Reported measurements

| composition | thermal conductivity [W/(cm K)], lab-measured |
|---|---|
| Zr (2000 K) | 0.31 |
| C (Fd-3m, film, diamond, CVD film, sample SQ-F, round robin mean, 30% scatter) | 12 |